When NiWO4 (P2/c, wolframite, for Ni-O) is measured, the bond length is 2.1 Å.

Researchers measured C8K (for C-C) and found that its bond length is 1.4 Å.

When AgI (low-temperature tetrahedral modification, for Ag-I) is measured, the bond length is 2.8 Å.

When Ti5Te4 (Ti5Te4 type, tI18, for Ti-Te) is measured, the bond length is 2.8 Å.

When Ca2B6O11(H2O)5 (colemanite, phase II, hydroxyl O(6)-H(63), unprimed, for O-H, 253 K) is measured, the bond length is 1 Å.

Researchers measured BN (P63/mmc, hexagonal, graphite-like, for B-N) and found that its bond length is 1.4 Å.

When KCuF3 (shortest equatorial bonds of elongated CuF6 octahedron, for Cu-F) is measured, the bond length is 1.9 Å.

When CaPt(CN)4(H2O)5 (intrachain Pt-Pt spacing, for Pt-Pt) is measured, the bond length is 3.4 Å.

When CoO (Fm-3m, NaCl type, for Co-O) is measured, the bond length is 2.1 Å.

When Fe2O3 (γ, spinel type, for Fe-O) is measured, the bond length is 1.9 Å.

When Ti (α, hexagonal, for Ti-Ti) is measured, the bond length is 2.9 Å.

When Y0.6Pr0.4Ba2Cu3O7 (orthorhombic, Pr-O(2) bond, shared Y/Pr site, for Pr-O) is measured, the bond length is 2.4 Å.

When Tl (α, for Tl-Tl, 291 K) is measured, the bond length is 3.4 Å.

Researchers measured TaSe3 (chains with intermediate Se-Se bond, for Se-Se) and found that its bond length is 2.6 Å.

Researchers measured CaTiSiO5 (P21/c, titanite, mean of 4 bonds, for Si-O) and found that its bond length is 1.6 Å.

Researchers measured VO2 (tetragonal, metal-metal separation in chain along c, for V-V) and found that its bond length is 2.9 Å.

When Pt (fcc, for Pt-Pt, 298 K) is measured, the bond length is 2.8 Å.

When (Na2O)1.29(Al2O3)11 (P63/mmc, beta alumina, mean, octahedral Al(4) site, for Al-O) is measured, the bond length is 1.9 Å.

Researchers measured ThSe (Fm-3m, NaCl type, for Th-Se) and found that its bond length is 2.9 Å.

When Li2SO4(H2O) (mean over LiO4 tetrahedron, second Li site, for Li-O) is measured, the bond length is 1.9 Å.

Researchers measured CuCl2(H2O)2 (to water oxygen, for Cu-O) and found that its bond length is 1.9 Å.

When CsTeF5 (Pnma, basal F, for Te-F) is measured, the bond length is 1.9 Å.

When ZrW2O8 (P213, W1 site, oxygen bridging to Zr, for W-O, 298 K) is measured, the bond length is 1.8 Å.

When Na1.67Mg0.67Al10.33O17 (β″-alumina, Al(3)-O(2), octahedral site, for Al-O) is measured, the bond length is 2 Å.